As2O3 (monoclinic, triple point, 67 mm Hg) by measurement -> melting point 586 K
AgSbSe2 by measurement -> melting point 910 K